Experiment gives BaTiO3 (at 1064.2 nm, d15, point group 4mm) a second-harmonic coefficient of 17 pm/V.
Experiment gives KNbO3 (at 1060 nm, d32) a second-harmonic coefficient of -13.2 pm/V.